Values from experiment

According to lab measurements, Cs2LiLaBr6 (Fm-3m, cubic elpasolite) has a unit cell of a = 11.289 Å.
In the laboratory, RbHoSiS4 (orthorhombic) shows a unit cell of a = 6.322 Å, b = 6.6 Å, c = 16.931 Å.
According to lab measurements, Co (cubic, 293 K) has a unit cell of a = 3.559 Å.
According to lab measurements, SrFe0.75Ti0.25O3 (R3m, powder, rhombohedral perovskite, annealed in air, hexagonal axes, 298 K) has a unit cell of a = 5.479 Å, c = 6.757 Å.
In the laboratory, PuOBr (P4/nmm, PbFCl type) shows a unit cell of a = 4.022 Å, c = 7.571 Å.
According to lab measurements, Cr0.3Ni0.4Fe2.3O4 (Fd-3m, powder, spinel) has a unit cell of a = 8.362 Å.
In the laboratory, TlBa2Ca3Cu4O11 (tetragonal) shows a unit cell of c = 19.1 Å.
According to lab measurements, Nb6Sn5 (Ti6Sn5 type) has a unit cell of a = 16.814 Å, b = 9.206 Å, c = 5.649 Å.
According to lab measurements, ThP has a unit cell of a = 5.833 Å.
According to lab measurements, PuC0.87 (in equilibrium with Pu2C3) has a unit cell of a = 4.972 Å.
According to lab measurements, Sr3CaNb2O9 (P63/mmc, powder, hexagonal perovskite) has a unit cell of a = 5.799 Å, c = 14.208 Å.
According to lab measurements, BaSe (Fm-3m, rock-salt) has a unit cell of a = 6.62 Å.
According to lab measurements, BaCr2Se4 (P6, hexagonal) has a unit cell of a = 22.939 Å, c = 3.629 Å.
According to lab measurements, Dy3F(Si3O10) (fluorthalenite type) has a unit cell of a = 7.341 Å, b = 11.165 Å, c = 10.406 Å.
According to lab measurements, ReCl5 (monoclinic) has a unit cell of a = 9.26 Å, b = 11.562 Å, c = 12.039 Å.
In the laboratory, NaHCa2Al4(CO3)4(OH)10 (P4/nmm, tunisite) shows a unit cell of a = 11.22 Å, c = 6.582 Å.